Fe (saturation polarization, 99.9% Fe) | experimental | saturation magnetisation 2.16 T
Eu0.8Yb0.2Y2Ga1Fe4O12 (Ia-3d, film, garnet, 4.3 um thick film) | experimental | saturation magnetisation 0.019 T
BaZnFe6O11 (Y-type hexaferrite, 298 K) | experimental | saturation magnetisation 0.255 T
Fe (saturation at zero temperature, from moment per atom and number density) | experimental | saturation magnetisation 2.199 T